Laboratory data

[experimental] Cr3O4 (tetragonal): unit cell = a = 8.72 Å
[experimental] La1.84Sm0.16Zr2O7 (Fd-3m, powder, pyrochlore): unit cell = a = 10.845 Å
[experimental] ThBe13 (Fm-3c, polycrystal, NaZn13 type): unit cell = a = 10.393 Å
[experimental] Li4FeSbO6: unit cell = a = 5.171 Å, b = 8.938 Å, c = 5.163 Å
[experimental] MnTe (P63/mmc, α, NiAs type, 823 K): unit cell = a = 4.186 Å, c = 6.816 Å
[experimental] Ta2C: unit cell = a = 3.094 Å, c = 4.918 Å
[experimental] KI: unit cell = a = 7 Å
[experimental] (Gd0.667Ce0.333)4(La0.334Ba0.333Sr0.333)4Cu6O18.8 (ceramic, 446 phase, tetragonal): unit cell = a = 3.84 Å, c = 28.375 Å
[experimental] La4Si2O7Se3 (tetragonal): unit cell = a = 12.285 Å, c = 14.699 Å
[experimental] Mg1.65Fe0.7Ti0.65O4 (Fd-3m, polycrystal, spinel, slowly cooled): unit cell = a = 8.431 Å
[experimental] Se (α, monoclinic (A22)): unit cell = a = 9.07 Å, b = 9.09 Å, c = 11.63 Å
[experimental] SiO2 (high quartz, high-temperature form): unit cell = a = 5.01 Å, c = 5.47 Å
[experimental] PdBiTe (P213, michenerite): unit cell = a = 6.646 Å
[experimental] UFeAl (P-62m, Fe2P type, along c): unit cell = c = 3.981 Å
[experimental] Zn7Sb2O12 (spinel): unit cell = a = 8.594 Å
[experimental] NiSb2 (marcasite, 298 K): unit cell = c = 3.841 Å